Pb9Sb8S21 (semseyite) by measurement -> unit cell a = 13.64 Å, b = 11.96 Å, c = 24.46 Å
Cs2CoCl4 (axes set with c longest) by measurement -> unit cell a = 9.72 Å, b = 7.38 Å, c = 12.94 Å
Na3Li3Ti2F12 (Ia-3d, powder, garnet) by measurement -> unit cell a = 12.498 Å
K2CdFe(NO2)6 (J2_1 or related cubic structure) by measurement -> unit cell a = 10.17 Å
Nd11Hg45 (F-43m, Sm11Cd45 type) by measurement -> unit cell a = 21.716 Å
Na2ThF6 (β2, hexagonal) by measurement -> unit cell a = 5.977 Å, c = 3.827 Å
YAlO3 (orthorhombic, metastable phase) by measurement -> unit cell a = 5.18 Å, b = 5.33 Å, c = 7.375 Å
TlDySe2 (R-3m, α-NaFeO2 type) by measurement -> unit cell c = 23.08 Å
BaCe0.9Nd0.1O3 (powder, orthorhombically distorted perovskite, pseudocubic cell parameter, oxygen content 3-delta) by measurement -> unit cell a = 4.403 Å
Tl (P63/mmc, α, hcp, 291 K) by measurement -> unit cell a = 3.45 Å, c = 5.514 Å
Cs3AsGeSe5 (monoclinic) by measurement -> unit cell a = 7.63 Å, b = 9.688 Å, c = 19.773 Å
CaZn2(PO4)2(H2O)2 (scholzite) by measurement -> unit cell a = 17.149 Å, b = 22.236 Å, c = 6.667 Å
Cs2CoF6 (Fm-3m, K2PtCl6 type) by measurement -> unit cell a = 8.91 Å
Ni2MnSn (Fm-3m, L21, 298 K) by measurement -> unit cell a = 6.053 Å
Se (monoclinic, first of two monoclinic allotropes) by measurement -> unit cell a = 9.05 Å
K3Bi (P63/mmc, Na3As type, low-temperature phase, below 673 K) by measurement -> unit cell c = 10.933 Å
ZrRu2 (P63/mmc, C14) by measurement -> unit cell a = 5.14 Å, c = 8.51 Å
KF (Fm-3m, NaCl structure, 298 K) by measurement -> unit cell a = 5.344 Å
Mg0.35(Zr0.85Nb0.15)2(PO4)3 (monoclinic) by measurement -> unit cell a = 8.814 Å, b = 8.891 Å, c = 15.121 Å
YBa1.7Sr0.3Cu3O7 (ceramic, orthorhombic distorted perovskite, oxygen content 7-y, y not determined; sintered in air) by measurement -> unit cell a = 3.824 Å, b = 3.887 Å, c = 11.657 Å
CuZn2GaSe4 (F-43m, sphalerite) by measurement -> unit cell a = 5.653 Å
(Sr4Sc2O6)Fe2As2 (tetragonal) by measurement -> unit cell a = 4.05 Å, c = 15.809 Å
Cs2NaCrCl6 (cubic) by measurement -> unit cell a = 10.2 Å
Li (Fm-3m, fcc, 78 K) by measurement -> unit cell a = 4.404 Å
Mg3BPO7 (α (orthorhombic)) by measurement -> unit cell a = 8.495 Å
Th2Fe17N3 by measurement -> unit cell a = 8.8 Å, c = 12.7 Å
ScSi1.66 (P6/mmm, AlB2 type) by measurement -> unit cell a = 3.66 Å, c = 3.87 Å
CoPt3 (Pm-3m, ordered Cu3Au type) by measurement -> unit cell a = 3.831 Å
Co (P63/mmc, α, hcp, phase stable below 450 C) by measurement -> unit cell a = 2.5 Å, c = 4.05 Å
Na5Fe3F14 (P42212, γ, tetragonal chiolite type, quenched high-temperature phase, 298 K) by measurement -> unit cell c = 10.4 Å
Ti6O11 (γ, triclinic, A-centred cell, 298 K) by measurement -> unit cell a = 5.566 Å, b = 7.144 Å, c = 24.07 Å
Pd2Si (P-62m, Fe2P type) by measurement -> unit cell a = 6.528 Å, c = 3.437 Å